Experimental results

composition	diffusion coefficient (measured) [cm²/s]
Fe (fcc, for S, 1183 K)	2.7e-10
CoO (tracer self-diffusion, in 1 atm O2, for Co, 1623 K)	5.1e-08
NiO (lattice diffusion, oxygen pressure 3e-4 atm, for Ni, 1373 K)	2e-12
Cu0.795Zn0.205 (α, partial (intrinsic) coefficient from interdiffusion with markers, for Zn, 1128 K)	9.3e-09
Pd (for H, 545 K)	2e-05
Si (for O, 1373 K)	9e-11
Co0.311Ni0.656Fe0.033 (fcc, ternary interdiffusion, main coefficient, Fe as solvent, for Co, 1588 K)	6.1e-10
La0.8Sr0.2MnO3 (perovskite, tracer D*, oxygen content 3+delta, for O, 973 K)	1e-15
GaAs (Ga + 0.01% Zn source, surface concentration 1e18 cm-3, for Zn, 1273 K)	2e-12
Li3Mo6S8 (Chevrel phase, for Li, 300 K)	1.4e-09
Cu1.89Se (interdiffusion against Cu1.89Ag0.05Se, for Ag, 545 K)	3.6e-06
Fe (for C, 1223 K)	1.4e-07
Ti0.965V0.035 (β, intrinsic diffusivity in alloy, for V, 1523 K)	1.49e-08
ZrO2 (monoclinic, oxygen tracer self-diffusion, independent of oxygen pressure, for O, 1263 K)	1.8e-12
Cu (for Cu, 773 K)	1e-14
La0.8Sr0.2Mn0.8Fe0.2O3 (perovskite, tracer D*, oxygen content 3+delta, for O, 973 K)	3e-15
Ag (2 at% solute in source alloy, for Cu, 1033 K)	3.6e-10
Al0.43Ni0.085Fe0.485 (bcc, main ternary interdiffusion coefficient, Fe solvent-fixed frame, for Ni, 1277 K)	2.5e-11
PbS (for Cu, 800 K)	6e-05
Fe (bcc, for C, 973 K)	6e-07
Cd (self-diffusion, for Cd, 298 K)	2e-15
Fe (γ, for C, 1193 K)	1.5e-07
Cu0.8756Au0.1244 (intrinsic diffusivity in concentration gradient, for Au, 1133 K)	3.1e-10
Ge (effective value, includes a few percent dislocation enhancement, for Ga, 986 K)	1.77e-15